Experimental results

Task: give the experimental result for Ba2NaNb5O15 (orthorhombic 2mm).
Answer: piezoelectric coefficient e32 -0.3 C/m²